Measured properties

Q: What hyperfine field has been measured for FeBr2 (P-3m1, CdI2 type, for Fe, 4.2 K)?
A: 28 kOe.

Q: What hyperfine field has been measured for MnRhSb (for Sb, 77 K)?
A: 116 kOe.